Sr1.85Nd0.15FeMoO6 (I4/m, polycrystal, tetragonal double perovskite) was studied experimentally, and its Curie temperature equals 428 K.